Values from experiment

compound	unit cell (measured)
Er2SiO5 (monoclinic, unique axis c setting)	a = 14.45 Å, b = 10.45 Å, c = 6.74 Å
HgBa2CaCu2O6.21 (Hg-1212, tetragonal, optimum oxygen doping)	a = 3.86 Å, c = 12.65 Å
Ag2HgSnS4 (wurtzite-stannite)	c = 6.71 Å
Mn2TiO4 (Fd-3m, spinel)	a = 8.675 Å
K7NiV13O38(H2O)18 (I4/mmm)	a = 11.37 Å, c = 19.56 Å
TiSe1.2Te0.8	a = 3.623 Å, c = 6.236 Å
CeBr3	a = 7.96 Å, c = 4.45 Å
Ti5Si3 (hexagonal)	c = 5.143 Å
Bi2Sr2CaCu2O8 (Bi-2212, orthorhombic)	a = 5.41 Å, b = 5.42 Å
VN (293 K)	a = 4.136 Å
Ca11GaSb9 (orthorhombic, 298 K)	a = 11.839 Å, b = 12.536 Å, c = 16.716 Å
Hf6Co16Si7 (Fm-3m, Th6Mn23 type (G phase))	a = 11.404 Å
Cr2O3 (R-3c, corundum, 298 K)	c = 13.587 Å
TiTe2	a = 3.782 Å, c = 6.552 Å
Tb0.8Dy0.2Al2	a = 7.86 Å
BaTiO3 (E2_1 (perovskite type))	a = 3.98 Å